Measured properties

compound & method & standard entropy [J/(mol K)] \\
\hline
Lu (298 K) & experiment & 51 \\